[measured] Os (enthalpy of atomization at 25 C, 298 K): cohesive energy = 787 kJ/mol
[measured] Na (standard enthalpy of atomisation): cohesive energy = 108.2 kJ/mol
[measured] Pr (heat of sublimation): cohesive energy = 372.7 kJ/mol
[measured] Li (standard enthalpy of atomisation, not 0 K, 298 K): cohesive energy = 161.5 kJ/mol
[measured] Pa (tetragonal, standard enthalpy of atomisation, 298 K): cohesive energy = 606.7 kJ/mol
[measured] Pd (sublimation enthalpy at 25 C, 298 K): cohesive energy = 390 kJ/mol
[measured] Y (enthalpy of atomization to monatomic gas at 298 K, 298 K): cohesive energy = 423 kJ/mol
[measured] Cu (fcc): cohesive energy = 336 kJ/mol
[measured] Li (enthalpy of atomization): cohesive energy = 161 kJ/mol
[measured] Pb (atomization enthalpy at 298 K, 298 K): cohesive energy = 195 kJ/mol
[measured] Os (enthalpy of atomisation at 298 K, 298 K): cohesive energy = 791 kJ/mol
[measured] Pd (standard enthalpy of atomization): cohesive energy = 378 kJ/mol
[measured] Pd (Fm-3m, fcc): cohesive energy = 376 kJ/mol
[measured] Cs (standard atomisation enthalpy): cohesive energy = 79 kJ/mol
[measured] Ni (enthalpy of atomisation at 298.15 K, 298.15 K): cohesive energy = 429.7 kJ/mol
[measured] Ni (atomisation enthalpy at 298.15 K, 298.15 K): cohesive energy = 430 kJ/mol